compound, source, thermal conductivity [W/(m K)]
Pt (173 K), experimental, 73
"Cu (commercial purity, 293 K)", experimental, 398
Ge (373 K), experimental, 47
"SiO2 (amorphous, 298 K)", experimental, 1.4
"SiO2 (amorphous, 250 K)", experimental, 1.3
Pt (293 K), experimental, 70
"KGd(WO4)2 (monoclinic, along [100], 300 K)", experimental, 2.6
"ZrB2 (ceramic, spark plasma sintered, 95.6% dense, grain size 3.0 um, 298 K)", experimental, 113
"Mo (wrought, 298 K)", experimental, 144
"Al (99.2% purity, 293 K)", experimental, 210
"TiC (Fm-3m, NaCl type)", experimental, 21
"MgAl2O4 (spinel, 294 K)", experimental, 12
Fe (293 K), experimental, 81
"Al2O3 (R-3c, alpha, 1366 K)", experimental, 6.5
"ZnS (F-43m, zincblende, 195 K)", experimental, 35
"Ta (commercially pure, 298 K)", experimental, 54
Co, experimental, 96
"Yb0.40Fe0.60Co3.4Sb12 (Im-3, 2e+19 carriers per cm³, filled skutterudite, p-type, total, 300 K)", experimental, 2.3
"SrZrO3 (perovskite, 1273 K)", experimental, 2.1
Fe (1000 K), experimental, 33
"SiC (ceramic, pressureless sintered)", experimental, 65
"Nb (99.92% purity, 673 K)", experimental, 57
W (273 to 373 K), experimental, 185
Hf, experimental, 23